Measured properties

| compound | unit cell, measured |
|---|---|
| (Cs6I0.6Cl0.4)2Cs5(Ga15Ge9Se48) (tetragonal) | a = 14.43 Å, c = 28.08 Å |
| PbVO3 (P4mm, tetragonal) | a = 3.8 Å, c = 4.67 Å |
| BaZnF4 | a = 5.84 Å, b = 14.56 Å, c = 4.21 Å |
| ZnNd6Si2S14 (hexagonal) | a = 10.01 Å, c = 5.64 Å |
| ZrSi2 (C49, ZrSi2 type) | a = 3.72 Å, b = 14.69 Å, c = 3.66 Å |
| Pb3Zn3TeO6(PO4)2 (P321, trigonal) | a = 8.38 Å, c = 5.19 Å |
| Ni3(AsO4)2(H2O)8 (monoclinic) | a = 10.05 Å, b = 13.3 Å, c = 4.72 Å |
| In0.5Ga0.5As (film, in-plane, nearly relaxed epilayer on GaAs) | a = 5.85 Å |
| Ag (cF4, 298 K) | a = 4.09 Å |
| U3O8 (orthorhombic low-temperature form) | a = 6.7 Å, b = 11.95 Å, c = 4.14 Å |
| Cu | a = 3.6 Å |
| Na3.12K0.17Ca1.85Mg0.03Sr0.02Ba0.01Al7.06Fe0.06Si40.89O96(H2O)25.96 (mordenite, natural hydrated mineral, analysed composition) | a = 18.1 Å, b = 20.45 Å, c = 7.51 Å |
| AgPb3MnSb5S12 (uchucchacuaite, monoclinic, first sample) | a = 19.36 Å, b = 12.73 Å, c = 8.76 Å |
| Cu3SbS3 (low skinnerite (γ), low-temperature phase, below -9 C) | a = 7.88 Å, b = 10.22 Å, c = 6.62 Å |
| Li6NpO6 (R-3, hexagonal) | a = 5.22 Å, c = 14.7 Å |
| RuPS (arsenopyrite type, 298 K) | a = 5.77 Å |
| Ag2CdSnS4 (orthorhombic) | b = 7.04 Å |
| Sr2MnGe2O7 (P-421m, ceramic, melilite type) | a = 8.24 Å, c = 5.34 Å |
| CuAu (P4/mmm, CuAu I, L1_0, 298 K) | a = 3.96 Å, c = 3.67 Å |
| SiC (R3m, 51R) | a = 3.07 Å, c = 128.17 Å |
| CdPr (cubic) | a = 3.83 Å |
| Na3TlO2 | a = 11.46 Å, b = 6.71 Å, c = 5.37 Å |
| (NH4)2Fe(SO4)2(H2O)6 (H4_4 ((NH4)2Mg(SO4)2(H2O)6 type)) | a = 9.28 Å, b = 12.57 Å, c = 6.22 Å |
| C (graphite) | a = 2.46 Å, c = 6.71 Å |
| Pd7P3 (hexagonal axes, phase at 736 C) | a = 11.95 Å, c = 7.04 Å |
| Ti2Sn (P63/mmc, Ni2In type) | a = 4.65 Å, c = 5.7 Å |
| Mn0.7Cr0.3S (Fm-3m, rock-salt) | a = 5.18 Å |
| SrSO4 (celestine, natural, 0.5-1.0% BaO) | a = 8.38 Å, b = 5.35 Å, c = 6.87 Å |
| Mg2CaCl6(H2O)12 (R-3, tachyhydrite) | a = 10.14 Å, c = 17.32 Å |
| NaTiO2 (R-3m, CsCl2I type) | c = 16.2 Å |
| Al5Fe2 (orthorhombic, 27.5-29 at% Fe) | a = 7.67 Å, b = 6.4 Å, c = 4.2 Å |
| Bi4Ti3O12 | c = 32.84 Å |